Laboratory data

composition & method & thermal conductivity [W/(m K)] \\
\hline
Pr (100 K) & experiment & 8 \\